In the laboratory, SiC (hexagonal, 293 K) shows a Young's modulus of 480 GPa.

According to lab measurements, Mg (polycrystal, 298 K) has a Young's modulus of 44.42 GPa.